composition	electronic permittivity (lab-measured)
RbCl (at 589 nm, at sodium D line, not extrapolated to infinite wavelength)	2.231